Laboratory data

LaTiO3 (perovskite, stoichiometric, approximate) | experimental | Néel temperature 140 K
DyPdSn | experimental | Néel temperature 11.4 K
Ho3Al5O12 (garnet) | experimental | Néel temperature 0.839 K
MnTe2 (Pa-3, pyrite) | experimental | Néel temperature 87 K
CuFeCl4 | experimental | Néel temperature 21.8 K
Er2Ti2O7 (Fd-3m, pyrochlore, approximate value) | experimental | Néel temperature 1.2 K
Na0.7FePO4 (Pnma, powder, olivine, midpoint of asymmetry step) | experimental | Néel temperature 64.5 K
NdCoAsO (P4/nmm, polycrystal, approximate; ferromagnetic-antiferromagnetic transition, at 1 kOe) | experimental | Néel temperature 15 K